Laboratory data

formula & method & unit cell \\
\hline
SrFe(CN)5NO(H2O)4 & experiment & a = 20.08 Å, b = 7.51 Å, c = 8.42 Å \\
Mn (γ, face-centred tetragonal cell) & experiment & a = 3.788 Å, c = 3.527 Å \\
GaN (P63mc, film, 1e+17 carriers per cm³, wurtzite, undoped n-type, strained 3 um layer on sapphire, along c, 298 K) & experiment & c = 5.185 Å \\
Cs3BAs2 (monoclinic) & experiment & a = 10.069 Å, b = 9.866 Å, c = 10.171 Å \\
Tl2Ba2CuO6 (orthorhombic, oxygen content 6+delta) & experiment & a = 5.473 Å, b = 5.483 Å, c = 23.277 Å \\
Rb2CdSn3S8 (β, cubic) & experiment & a = 13.442 Å \\
Na6Ge2S7 (monoclinic) & experiment & a = 9.094 Å, b = 10.437 Å, c = 15.464 Å \\
K7.2Yb3.6(SO4)9 (powder, monoclinic, unique axis c) & experiment & a = 13.238 Å, b = 18.065 Å, c = 13.245 Å \\